[experimental] Ag2Se: melting point = 1173 K
[experimental] MgSiO3: melting point = 1798 K
[experimental] TlBr (Pm-3m): melting point = 740 K
[experimental] Tc: melting point = 2447 K
[experimental] Tb (Im-3m, β, bcc): melting point = 1630 K
[experimental] Xe (solid): melting point = 160 K
[experimental] Ho: melting point = 1747 K
[experimental] Er4Si3O12: melting point = 2170 K
[experimental] InP (zincblende): melting point = 1330 K
[experimental] Mo (Im-3m, bcc, approximate): melting point = 2893 K
[experimental] HfC (approximate value): melting point = 4200 K
[experimental] Ar (fcc): melting point = 83.81 K
[experimental] TiO (cubic): melting point = 2022 K
[experimental] HBr (solid): melting point = 186.4 K
[experimental] CaTiO3 (perovskite): melting point = 2241 K
[experimental] Na2CoP2O7 (P42/mnm, tetragonal, approximate): melting point = 900 K